{"formula": "LiTbF4 (I41/a, scheelite, along c, 0 K)", "source": "lab-measured", "saturation moment per atom [μB]": 1.48}